Values from experiment

composition	Schottky barrier for electrons (lab-measured) [eV]
Si ((001) face, (1x1) interface, laterally homogeneous, with Au)	0.87
GaP (n-type, with Pt, 300 K)	1.5
GaAs (n-type, with Au)	1.05
SiC (film, 4H, n-type epilayer, with Ir)	1.35
Ge (n-type, highest reported value, with Pb, 300 K)	0.38
Si ((111) face, flat-band barrier, (7x7) reconstructed interface, with Ag, 298 K)	0.71
ZnO ((000-1) face, low-defect crystal, remote oxygen plasma, air-exposed, ideality factor 1.00, with Pt)	0.39
SiC (P63mc, (0001) face, 6H, n-type, Si-face, contact annealed at 600 C, may have reacted to silicide, with Co)	1.08
GaAs (n-type, with Ti)	0.84
GaN (ion sputtered and annealed surface, with Ti)	1.4
InP ((110) face, n-type, chemically etched surface, with Pt, 300 K)	0.54
ZnO (film, n-type, epitaxial on Si, e-beam Au, ideality factor 1.5, with Au)	0.59
InP ((110) face, n-type, clean UHV-cleaved surface, with Cu)	0.42
In0.1Ga0.9N (film, 6e+17 carriers per cm³, n-type, Ir/Au bilayer contact, annealed at 400 C, with Ir)	0.71
SiC (n-type; average where reported values spread, with Co, 300 K)	1.4
Si (n-type, with Al)	0.81
AlAs (n-type, typical value, with Pt)	1
InSb (with Au, 77 K)	0.17
GaAs (n-type, apparent barrier, annealed at 200 C, inhomogeneous interface, with Al)	0.88
Si (n-type, with Ti)	0.5
Si (n-type Si, contact is silicide formed by reaction of the metal, with Gd)	0.37
GaN (film, Si-doped, MBE, in situ contact, ideality factor 1.6, with Pd)	0.75
GaN (film, as-grown surface, with Cr)	0.39
GaAs (n-type, effective barrier through 5 nm AlAs interlayer, with MnAl)	1.03